Experimental results

[experimental] MgNb2O6 (magnocolumbite): density = 4.99 g/cm³
[experimental] ZnSnAs2 (I-42d, chalcopyrite, 298 K): density = 5.533 g/cm³
[experimental] Li3Rb2BP4O14 (orthorhombic, X-ray density): density = 3.059 g/cm³
[experimental] ZnGeAs2 (298 K): density = 5.26 g/cm³
[experimental] Fe2.85Mn0.08Al0.08BeSi2.97O9.10F1.18(OH)0.72 (Pna21, febefsite): density = 3.568 g/cm³
[experimental] Cd (298 K): density = 8.56 g/cm³
[experimental] KHCO3 (monoclinic, specific gravity): density = 2.17 g/cm³
[experimental] Th (1723 K): density = 11.097 g/cm³
[experimental] SiO2 (low (α) cristobalite): density = 2.32 g/cm³
[experimental] ZnSb2O6 (P42/mnm, ordoñezite, calculated from X-ray cell): density = 6.73 g/cm³
[experimental] NH4Br (Pm-3m, CsCl type): density = 2.43 g/cm³
[experimental] Na(NH4)(PO3OH)(H2O)4 (P-1, stercorite, synthetic, measured specific gravity): density = 1.574 g/cm³